| compound | melting point [K], measured |
|---|---|
| Ar (solid, at 760 Torr) | 83.7 |
| CdBr2 | 840.2 |
| W5Si3 | 2600 |
| BaCl2 (β) | 1245 |